Reported measurements

Li0.33MoO3 (triclinic) was studied experimentally, and its unit cell equals a = 13.079 Å, b = 15.453 Å, c = 7.476 Å.
Zn2PtO4 (Fd-3m, spinel) was studied experimentally, and its unit cell equals a = 8.55 Å.
CeN (Fm-3m, NaCl type) was studied experimentally, and its unit cell equals a = 5.02 Å.
KO2 (C11a type, tetragonal) was studied experimentally, and its unit cell equals c = 6.72 Å.
As measured, Sr6.9Pb3.1(PO4)6F2 (P63/m, apatite) is found to have a unit cell of a = 9.812 Å, c = 7.32 Å.
NH4In(SO4)2(H2O)12 (cubic phase I, 283 K) was studied experimentally, and its unit cell equals a = 12.427 Å.
As measured, HfO2 (Fm-3m, CaF2 type (C1)) is found to have a unit cell of a = 5.1 Å.
C3N4 (film, β, hot-filament CVD film on Ni(100)) was studied experimentally, and its unit cell equals a = 6.24 Å, c = 2.36 Å.
As measured, ZrSiO4 (tetragonal) is found to have a unit cell of a = 6.593 Å, c = 5.942 Å.
As measured, TlClO3 (R3m, G0_7) is found to have a unit cell of a = 6.06 Å, c = 8.15 Å.
As measured, NaFe3(PO4)2(OH)4(H2O)2 (P41, avelinoite) is found to have a unit cell of a = 7.32 Å, c = 19.4 Å.
CaTe (Fm-3m, rock-salt, 298 K) was studied experimentally, and its unit cell equals a = 6.34 Å.
PuF3 (DO6, small cell, a smaller by sqrt(3)) was studied experimentally, and its unit cell equals a = 4.09 Å, c = 7.25 Å.
As measured, Dy1.2Fe4Si9.8 (1013 K) is found to have a unit cell of a = 3.992 Å, c = 15.412 Å.
FeP2 (marcasite) was studied experimentally, and its unit cell equals a = 4.98 Å, b = 5.66 Å, c = 2.73 Å.
Li3UO4 (tetragonal) was studied experimentally, and its unit cell equals a = 4.49 Å, c = 8.46 Å.